compound, source, magnetic order
"MnSe (second type, ferromagnetic (111) layers alternating)", experimental, antiferromagnetic
"LaFeAsO (ZrCuSiAs type, stripe-like (C-type))", experimental, antiferromagnetic
"FeO (wüstite, cation-deficient Fe1-xO)", experimental, antiferromagnetic
NaCrF4, experimental, antiferromagnetic
Tb (hexagonal), experimental, ferromagnetic
CoNi3, experimental, ferromagnetic
"Y3Fe4AlO12 (Ia-3d, garnet)", experimental, ferrimagnetic
DyNi2B2C (coexisting with superconductivity), experimental, antiferromagnetic
MnSe2 (cubic), experimental, antiferromagnetic
"La0.67Sr0.33MnO3 (polycrystal, metallic)", experimental, ferromagnetic
"TbNiC2 (Amm2, CeNiC2 type)", experimental, antiferromagnetic
DyAl2, experimental, ferromagnetic
HoAu2In, experimental, antiferromagnetic
"NdSb (Fm-3m, NaCl type)", experimental, antiferromagnetic
"CsVCl3 (P63/mmc, CsNiCl3 type)", experimental, antiferromagnetic
"YbFeO3 (Pnma, orthorhombic perovskite, Fe sublattice, canted with weak ferromagnetism)", experimental, antiferromagnetic
Ba2Co2Fe28O46 (X-type hexaferrite), experimental, ferrimagnetic
"Fe2SiO4 (Pnma, fayalite, canted moments on M1 site)", experimental, antiferromagnetic
URhGe (itinerant), experimental, ferromagnetic
OsF5, experimental, antiferromagnetic
"MnS (powder, γ, 4.2 K)", experimental, antiferromagnetic
Fe2MoO4 (inverse spinel), experimental, ferrimagnetic
GdSr2RuCu2O8 (powder), experimental, antiferromagnetic
"La0.333Sr0.667MnO3 (bulk, near A-type/C-type boundary)", experimental, antiferromagnetic